Ge (low dopant concentration, for Tl) | experimental | diffusion prefactor D0 1700 cm²/s